In the laboratory, MgFe2O4 shows a Curie temperature of 583 K.

According to lab measurements, Ho5Co6Sn18 (I41/acd, Tb5Rh6Sn18 type, further magnetic transitions at lower temperature) has a Curie temperature of 127 K.

In the laboratory, NiCr0.9Fe1.1O4 (ceramic, nanocrystalline) shows a Curie temperature of 660 K.

According to lab measurements, Y2Co17 (P63/mmc, Th2Ni17 type) has a Curie temperature of 1190 K.

In the laboratory, Ni50Mn37In2.6Sn10.4 (Heusler austenite, austenite phase, approximate) shows a Curie temperature of 290 K.

In the laboratory, La0.8Ba0.2Mn0.85Fe0.15O3 shows a Curie temperature of 158 K.

According to lab measurements, YFe2H4 (nominal hydrogen content) has a Curie temperature of 308 K.

In the laboratory, Sr2CrReO6 (B-site ordered perovskite) shows a Curie temperature of 635 K.

In the laboratory, Er (ferromagnetic to antiferromagnetic transition) shows a Curie temperature of 19 K.

According to lab measurements, Na5Fe2CoF14 (chiolite type) has a Curie temperature of 94 K.

According to lab measurements, CrSiTe3 (R-3) has a Curie temperature of 32 K.

According to lab measurements, Ni0.76Al0.24 (Ni3Al) has a Curie temperature of 72 K.

In the laboratory, Gd2NiMnO6 (double perovskite) shows a Curie temperature of 134 K.

According to lab measurements, La0.7Pb0.3MnO3 (perovskite) has a Curie temperature of 340 K.

In the laboratory, La0.5Ca0.5MnO3 (on cooling, paramagnetic to ferromagnetic; antiferromagnetic at lower temperature) shows a Curie temperature of 220 K.

According to lab measurements, Y3Fe5O12 (garnet) has a Curie temperature of 559 K.

According to lab measurements, Mn3AlC has a Curie temperature of 264 K.

According to lab measurements, Fe91Zr9 (amorphous, onset of magnetic order, non-collinear asperomagnet) has a Curie temperature of 215 K.

In the laboratory, Mn3O4 (I41/amd, hausmannite) shows a Curie temperature of 43 K.

In the laboratory, FeCr2S4 shows a Curie temperature of 177 K.

In the laboratory, Sr2FeReO6 (double perovskite) shows a Curie temperature of 399 K.

In the laboratory, La0.5Bi0.5Mn0.7Fe0.3O3 (approximate, glassy ferromagnet) shows a Curie temperature of 110 K.

In the laboratory, GdRuSi (P4/nmm, CeFeSi type, fields up to 15 kOe) shows a Curie temperature of 85 K.

According to lab measurements, Tb2Fe17C2.5 (R-3m, Th2Zn17 type, C content approximate) has a Curie temperature of 680 K.